| composition | band gap [eV], lab-measured |
|---|---|
| Bi2Te3 (R-3m, approximate value) | 0.1 |
| Eu3In2P4 (orthorhombic, 298 K) | 0.5 |
| CaGa2S4 (orthorhombic) | 4.2 |
| GaAs ((110) face, 1e+19 carriers per cm³, p-type, Zn-doped, at cleaved surface, scanning tunnelling spectroscopy, 298 K) | 1.4 |
| SrS (Fm-3m, NaCl type, indirect, X conduction band to Γ valence band, 2 K) | 4.3 |
| PbSb2S4 (zinkenite, F5_6 orthorhombic, photoconductivity spectra, 300 K) | 1.1 |
| Al2Te3 | 2.5 |
| GaAs (film, exciton feature at the band edge, GaAs in a PIN GaAs/AlGaAs structure, electroreflectance, 300 K) | 1.4 |